Experimental results

Sc (hcp, 298 K) | lab-measured | elastic constant C66 27 GPa